Values from experiment

By experiment, one obtains for BaCr6Fe6O19 (P63/mmc, magnetoplumbite) a unit cell of a = 5.84 Å, c = 22.81 Å.
By experiment, one obtains for EuF2 (Fm-3m, CaF2 type) a unit cell of a = 5.84 Å.
Measurements on NdBa2Cu3O6.69 (tetragonal, annealed in vacuum) yield a unit cell of a = 3.89 Å, c = 11.88 Å.
By experiment, one obtains for RbMnF4 (monoclinic, 298 K) a unit cell of a = 7.81 Å.
By experiment, one obtains for Be (bcc, high-temperature phase, stable above 1254 C) a unit cell of a = 2.55 Å.
Measurements on Cu2OCl2 yield a unit cell of a = 9.7 Å, b = 9.6 Å, c = 7.46 Å.
Measurements on KAl0.973Fe0.027Si2O6 (leucite, tetragonal, synthesised at 1210 °C, 1 atm; nominal composition) yield a unit cell of a = 13.09 Å, c = 13.75 Å.
Measurements on AlAs (F-43m, zinc blende) yield a unit cell of a = 5.7 Å.
By experiment, one obtains for Mn2VO4 (Fd-3m, partly inverse spinel, inversion parameter 0.40) a unit cell of a = 8.57 Å.
By experiment, one obtains for (NH3)K3C60 (face-centred orthorhombic) a unit cell of a = 14.92 Å, b = 14.97 Å, c = 13.69 Å.
Measurements on PrCl3(H2O)7 (triclinic) yield a unit cell of a = 8.23 Å, b = 9.16 Å, c = 7.98 Å.
Measurements on Cs7Co4F15 yield a unit cell of a = 7.88 Å, b = 10.97 Å, c = 11.65 Å.
Measurements on Mo (99.95% purity, 298 K) yield a unit cell of a = 3.15 Å.
Measurements on Cs4MgCr4F18 (P-3m1) yield a unit cell of a = 7.17 Å, c = 10.74 Å.
Measurements on NH4NO3 (P42, V, 123 K) yield a unit cell of a = 7.98 Å, c = 9.78 Å.
Measurements on TaN (hexagonal) yield a unit cell of a = 5.18 Å, c = 2.91 Å.